Measured properties

Ga0.274Fe2.706O4 (K1, 290 K) by measurement -> magnetic anisotropy constant -0.0098 MJ/m³
Ni (Fm-3m, fcc, K1, 298 K) by measurement -> magnetic anisotropy constant -0.0057 MJ/m³
FePt (P4/mmm, L1_0) by measurement -> magnetic anisotropy constant 5 MJ/m³
Co3Pt (chemically ordered) by measurement -> magnetic anisotropy constant 2 MJ/m³